Ce (P63/mmc, β (double hcp), for Ce) | measured | ordered moment 0.62 μB
FePt3 (Pm-3m, Cu3Au type, atomically ordered, for Fe) | measured | ordered moment 3.3 μB
Fe4N (Pm-3m, E2_1 cubic, 1a site, for Fe) | measured | ordered moment 2.98 μB
PrFeO3 (for Fe, along a, 293 K) | measured | ordered moment 3.73 μB
Fe2O3 (maghemite (γ), octahedral B site, bulk, for Fe) | measured | ordered moment 4.4 μB
Fe2.25Mn0.75Si (B site, for Fe) | measured | ordered moment 2.3 μB
Ni3Fe (ordered alloy, approximate, for Fe) | measured | ordered moment 2.8 μB
Fe0.25Ni0.75 (disordered, for Fe, 300 K) | measured | ordered moment 3.13 μB
UPt3 (low temperature ordered moment, for U) | measured | ordered moment 0.02 μB
La0.6Sr0.4FeO2.962 (powder, quenched from 900 C, for Fe, 298 K) | measured | ordered moment 2.07 μB
Pr (P63/mmc, α-dcph, for Pr) | measured | ordered moment 0.36 μB
FeS (P63/mmc, NiAs type, for Fe) | measured | ordered moment 4 μB